Experimental results

InSb (F-43m, zincblende) was studied experimentally, and its unit cell equals a = 6.48 Å. As measured, TbFe4P12 (Im-3, filled skutterudite) is found to have a unit cell of a = 7.79 Å. As measured, CeTl (Pm-3m, B2) is found to have a unit cell of a = 3.9 Å. As measured, VC (Fm-3m, B1) is found to have a unit cell of a = 4.17 Å. As measured, CoFe2O4 (Fd-3m, spinel) is found to have a unit cell of a = 8.39 Å. As measured, UO2 (Fm-3m, fluorite) is found to have a unit cell of a = 5.46 Å. LuFe2O4 (300 K) was studied experimentally, and its unit cell equals a = 5.96 Å, b = 3.44 Å, c = 8.64 Å. As measured, KBF(CN)3 (triclinic) is found to have a unit cell of a = 6.52 Å, b = 7.32 Å, c = 7.63 Å. As measured, Te (film, hexagonal, 60 nm film, 50 Hz vibration during deposition) is found to have a unit cell of a = 4.46 Å, c = 5.92 Å. As measured, Nd3Os4Ge13 (Pm-3n, Pr3Rh4Sn13 type) is found to have a unit cell of a = 9.08 Å. As measured, CuIn(Se0.25S0.75)2 (I-42d, chalcopyrite) is found to have a unit cell of a = 5.58 Å, c = 11.15 Å. Fe (Fm-3m, γ (fcc), high-temperature phase, stable above 1183 K) was studied experimentally, and its unit cell equals a = 3.65 Å. MgSeO3(H2O)2 (monoclinic, P21/n setting) was studied experimentally, and its unit cell equals a = 6.49 Å, b = 8.8 Å, c = 7.62 Å. Sr0.02Ba0.075Yb0.1Co4Sb12 (Im-3, skutterudite) was studied experimentally, and its unit cell equals a = 9.06 Å. TlBa2CuO5 (P4/mmm, primitive tetragonal 1-Tl(n=1)) was studied experimentally, and its unit cell equals c = 9.7 Å. As measured, NaAl3(SO4)2(OH)6 (R3m, natroalunite) is found to have a unit cell of a = 6.98 Å, c = 16.74 Å.